Ni (298 K) was studied experimentally, and its thermal conductivity equals 0.87 W/(cm K). Au (700 K) was studied experimentally, and its thermal conductivity equals 3 W/(cm K). NiTi (austenite, typical value for wire) was studied experimentally, and its thermal conductivity equals 0.28 W/(cm K). As measured, Nb (76 K) is found to have a thermal conductivity of 0.47 W/(cm K). As measured, Zr0.838Y0.162O1.919 (ceramic, sintered, 86.7% dense, corrected to zero porosity, 922.1 K) is found to have a thermal conductivity of 0.016 W/(cm K). As measured, KBr0.49Cl0.51 (3.12 K) is found to have a thermal conductivity of 0.24 W/(cm K). As measured, MgAl2O4 (Fd-3m, polycrystal, spinel, slip-cast, porosity 7.65%, 1073.2 K) is found to have a thermal conductivity of 0.061 W/(cm K). As measured, AlB12 (β, 300 K) is found to have a thermal conductivity of 0.1 W/(cm K). BeO (ceramic, 98% pure, 293 K) was studied experimentally, and its thermal conductivity equals 2 W/(cm K). MgO (ceramic, 99.5% pure, 98% dense, recommended values, 600 K) was studied experimentally, and its thermal conductivity equals 0.21 W/(cm K). Ge (lattice part, 273 K) was studied experimentally, and its thermal conductivity equals 0.7 W/(cm K). SiC (6H) was studied experimentally, and its thermal conductivity equals 3.8 W/(cm K). Y3Al5O12 (Ia-3d, garnet, Nd-doped, 4e19 Nd per cm3) was studied experimentally, and its thermal conductivity equals 0.11 W/(cm K). As measured, GaP (300 K) is found to have a thermal conductivity of 0.97 W/(cm K). SiC (4H) was studied experimentally, and its thermal conductivity equals 2.7 W/(cm K). As measured, B (β, rhombohedral, averaged over crystal directions, 290 K) is found to have a thermal conductivity of 0.27 W/(cm K). As measured, B (β, averaged over crystal directions, 290 K) is found to have a thermal conductivity of 0.27 W/(cm K). BaTi4O9 (ceramic, 298 K) was studied experimentally, and its thermal conductivity equals 0.02 W/(cm K). Al2O3 (ceramic, bulk ceramic, 400 K) was studied experimentally, and its thermal conductivity equals 0.29 W/(cm K). C (Fd-3m, film, diamond, CVD diamond, 298 K) was studied experimentally, and its thermal conductivity equals 20 W/(cm K). Si (423 K) was studied experimentally, and its thermal conductivity equals 1 W/(cm K). S (polycrystal, monoclinic (β), 392.2 K) was studied experimentally, and its thermal conductivity equals 0.0015 W/(cm K). Zr (hexagonal) was studied experimentally, and its thermal conductivity equals 0.22 W/(cm K). Ta (400 K) was studied experimentally, and its thermal conductivity equals 0.58 W/(cm K).